Measured properties

composition	Young's modulus (measured) [GPa]
TiO2 (bulk)	282
Ni (fcc)	214
W (along [111], 298 K)	410
Pd64Ni16P20 (amorphous, metallic glass)	92
H2O (ice)	9.1
Si3N4 (ceramic, hot-pressed, 1% MgO additive, Norton NC-132, 298 K)	325
Al2O3 (polycrystal, α, fibre, over 99 wt% Al2O3, manufacturer data)	370
Dy (polycrystal, 298 K)	63
Yb0.13Ba0.10Co4Sb12 (polycrystal, skutterudite, melt-spun and SPS sintered)	139
SiO2 (amorphous, film, TEOS-deposited, before annealing, approximate)	59
NaCl (along [100])	44
Ta (polycrystal, recrystallized)	185